By experiment, one obtains for GaP (indirect, 300 K) a band gap of 2.27 eV.

By experiment, one obtains for Cu2MgSn3S8 (powder, cubic) a band gap of 1.65 eV.

Measurements on Zn3(PS4)2 (cubic) yield a band gap of 3.3 eV.

Measurements on Si3N4 (amorphous, film, LPCVD at 700-800 C, 4-8 at.% H) yield a band gap of 5.0 eV.

Measurements on ZnS (P63mc, 4H) yield a band gap of 3.85 eV.

Measurements on GaSe (from exciton series, V1-C1 transition, optical exciton spectra, 10 K) yield a band gap of 2.13 eV.

Measurements on Rh2O3 (III) yield a band gap of 1.2 eV.

By experiment, one obtains for MnSe a band gap of 2.5 eV.